Experimental results

Experiments find that (UO2)3(AsO4)2(H2O)12 (at 589 nm, trögerite, biaxial sample, least principal value) has a refractive index of 1.585. Experiment gives NaBePO4 (at 589 nm, beryllonite, birefringent) a refractive index of 1.55. Experiment gives BiFeO3 (film, at 600 nm, polycrystalline film, 298 K) a refractive index of 3.22. Experiments find that CaSO4(H2O)2 (at 434 nm, gypsum, greatest principal value) has a refractive index of 1.5398. Experiment gives Na7(PO4)2F(H2O)19 (at 671 nm) a refractive index of 1.4489. Experiment gives Ca5Si2O7(CO3)2 (at 589 nm, tilleyite) a refractive index of 1.635. Experiments find that ZnO (at 600 nm, uniaxial crystal, along c) has a refractive index of 2.015. Experiments find that K2Mg(SO4)2(H2O)6 (at 589 nm, picromerite, mean index) has a refractive index of 1.47.